Y3Al5O12 (Ia-3d, Nd-doped, 300 K) | measured | thermal conductivity 12.5 W/(m K)
NaCl (halite, 300 K) | measured | thermal conductivity 5.8 W/(m K)
Zr (1500 K) | measured | thermal conductivity 28.8 W/(m K)
Al23O27N5 (ceramic, spinel-type ALON, 223 K) | measured | thermal conductivity 17.36 W/(m K)
Bi2Te3 (303 K) | measured | thermal conductivity 3.6 W/(m K)
C60 (fcc, 280 K) | measured | thermal conductivity 0.4 W/(m K)
Si (film, polysilicon, CMOS gate layer, 300 K) | measured | thermal conductivity 22.4 W/(m K)
Fe | measured | thermal conductivity 79.4 W/(m K)
UO2 (Fm-3m, CaF2 type, 1273 K) | measured | thermal conductivity 2.8 W/(m K)
Ga2O3 (β, along [001], 298 K) | measured | thermal conductivity 14 W/(m K)
Au0.107Cu0.893 (composition converted from weight %, 273.15 K) | measured | thermal conductivity 90.7 W/(m K)
Al (>99.5% pure) | measured | thermal conductivity 231 W/(m K)
Ba8Ga16Ge30 (Pm-3n, polycrystal, type-I clathrate, n-type, nominal composition, arc-melted and annealed, 298 K) | measured | thermal conductivity 2.1 W/(m K)
Zr1.04N (ceramic, 89% dense, 1200 K) | measured | thermal conductivity 20.5 W/(m K)
Cu (oxygen-free grade, 298 K) | measured | thermal conductivity 391 W/(m K)
Co (500 K) | measured | thermal conductivity 70 W/(m K)
Al2O3 (ceramic, 773 K) | measured | thermal conductivity 11.1 W/(m K)
TiN | measured | thermal conductivity 29.1 W/(m K)
Al2O3 (298 K) | measured | thermal conductivity 29.3 W/(m K)
WC (hexagonal) | measured | thermal conductivity 113 W/(m K)
Al2O3 (sample density 3800 kg/m3) | measured | thermal conductivity 29 W/(m K)
Zr0.5Hf0.5NiSn0.98Bi0.02 (300 K) | measured | thermal conductivity 7.4 W/(m K)
TiO2 (in the basal plane, 250 K) | measured | thermal conductivity 8.3 W/(m K)
Ni (fcc, 373 K) | measured | thermal conductivity 83 W/(m K)